Laboratory data

| formula | density [g/cm³], measured |
|---|---|
| CsCdTmTe3 (orthorhombic, calculated from X-ray cell) | 6.036 |
| Be2(OH)(BO3) (Pbca, hambergite, calculated from X-ray cell) | 2.365 |
| Y (specific gravity) | 4.47 |
| K (Im-3m, bcc, 293 K) | 0.85 |
| SiO2 (amorphous, quartz glass) | 2.2 |
| Si3N4 (P31c, α, theoretical (lattice) density) | 3.18 |
| (CaO)4(Al2O3)(H2O)13 (β) | 2.02 |
| Ba(Lu0.5Nb0.5)O3 (perovskite-type) | 7.246 |